Values from experiment

TiB (B27 (FeB type)) was studied experimentally, and its unit cell equals a = 6.105 Å, b = 3.048 Å, c = 4.551 Å. CeN (Fm-3m, B1) was studied experimentally, and its unit cell equals a = 5.044 Å. Ba3Pt2O7 (P-62c, hexagonal) was studied experimentally, and its unit cell equals a = 10.108 Å, c = 8.638 Å. LiGd9(SiO4)6O2 (P63/m, powder, apatite) was studied experimentally, and its unit cell equals a = 9.413 Å, c = 6.852 Å. MnWO4 was studied experimentally, and its unit cell equals a = 4.83 Å, b = 5.76 Å, c = 4.994 Å. EuGe (CrB type) was studied experimentally, and its unit cell equals b = 11.21 Å. As measured, Tm3Ga5O12 (Ia-3d, garnet) is found to have a unit cell of a = 12.23 Å. NdGaO3 (orthorhombic perovskite) was studied experimentally, and its unit cell equals a = 5.426 Å, b = 5.502 Å, c = 7.706 Å.